Values from experiment

According to lab measurements, TiO2 (P42/mnm, rutile, in the basal plane, 293 K) has a linear thermal expansion coefficient of 7 10⁻⁶/K.
According to lab measurements, CuInTe2 has a linear thermal expansion coefficient of 8.6 10⁻⁶/K.